Experimental results

In the laboratory, Fe2O3 (R-3c, hematite, in the basal plane) shows a refractive index of 2.988. According to lab measurements, KH2PO4 (n0, in the basal plane) has a refractive index of 1.51. In the laboratory, Rb2Co(SO4)2(H2O)6 (monoclinic, least principal value) shows a refractive index of 1.486. According to lab measurements, Si3N4 (film, at 546.1 nm, sputter-deposited silicon nitride on GaAs) has a refractive index of 1.98. According to lab measurements, Pt (at 589 nm, bulk) has a refractive index of 2.06. According to lab measurements, H2O (ice, visible range) has a refractive index of 1.31. In the laboratory, KGa(SO4)2(H2O)12 (at 589 nm, alum) shows a refractive index of 1.4653. In the laboratory, GeO2 (tetragonal, least principal value) shows a refractive index of 1.96. According to lab measurements, La2S3 (at 589 nm) has a refractive index of 2.85. According to lab measurements, NaHF2 (at 589 nm, along c) has a refractive index of 1.33. In the laboratory, (NH4)3IrCl6(H2O) (at 589 nm, orthorhombic, least principal value) shows a refractive index of 1.706. In the laboratory, Ag (at 950 nm, 293 K) shows a refractive index of 0.11. In the laboratory, Ba0.25Sr0.75Nb2O6 (at 633 nm, along c) shows a refractive index of 2.2987. According to lab measurements, Mg2Al2SiO5(OH)4 (P6, at 589 nm, amesite, natural twinned crystal, strain biaxiality, middle principal value) has a refractive index of 1.6. In the laboratory, KAlSi3O8 (at 589 nm, adularia, greatest principal value) shows a refractive index of 1.526. According to lab measurements, NH4H2PO4 (at 200 nm, in the basal plane) has a refractive index of 1.648. In the laboratory, Ba2SiO4 (Pnma, at 589 nm, least principal value) shows a refractive index of 1.81. According to lab measurements, Be3Al2Si6O18 (P6/mcc, at 589 nm, beryl, hydrothermally grown, contains channel water and Na, in the basal plane, 298 K) has a refractive index of 1.588. In the laboratory, MgS (at 589 nm, 298 K) shows a refractive index of 2.268. According to lab measurements, Bi (at 1000 nm, thin-film databook value) has a refractive index of 4.5. In the laboratory, TiO2 (at 589 nm, rutile, in the basal plane) shows a refractive index of 2.6. According to lab measurements, KBr (at 4000 nm, 298 K) has a refractive index of 1.536. According to lab measurements, Nb2O5 (film, sputtered) has a refractive index of 2.28. In the laboratory, Zn2Mn4O8(H2O) (at 589 nm, hydrohetaerolite, tetragonal) shows a refractive index of 2.26.